Measured properties

Experiments find that MnO2 (2p3/2, for Mn) has a core-level binding energy of 642.3 eV.
Experiments find that CdS (3d5/2, for Cd) has a core-level binding energy of 405.3 eV.
Experiment gives S (2p3/2, C 1s at 284.5 eV, for S) a core-level binding energy of 164 eV.
Experiments find that PbI2 (film, 4f5/2, for Pb) has a core-level binding energy of 143.14 eV.
Experiments find that CdO (4s, for Cd) has a core-level binding energy of 109 eV.
Experiment gives CuCl2 (Cu 2p, surface species on a supported sorbent, for Cu) a core-level binding energy of 934.8 eV.
Experiments find that Ni (3p, average of unresolved doublet, for Ni) has a core-level binding energy of 68 eV.
Experiments find that Pr (4s, for Pr) has a core-level binding energy of 305 eV.
Experiment gives MoO2 (3d3/2, for Mo) a core-level binding energy of 232.9 eV.
Experiments find that Be (1s, relative to Fermi level, for Be) has a core-level binding energy of 111.7 eV.
Experiment gives Si (L3 (2p3/2), for Si) a core-level binding energy of 99 eV.
Experiments find that Hf (4f7/2, for Hf) has a core-level binding energy of 14 eV.
Experiments find that SmFeO3 (powder, orthorhombic perovskite, 2p1/2, for Fe) has a core-level binding energy of 723.4 eV.
Experiment gives SiN1.11 (amorphous, film, Si 2p peak maximum, hydrogenated film, referenced to Ar 2p3/2 set at 242 eV, for Si) a core-level binding energy of 101.4 eV.
Experiments find that Y (3d5/2, for Y) has a core-level binding energy of 155.9 eV.
Experiment gives B2O3 (1s, for B) a core-level binding energy of 192.6 eV.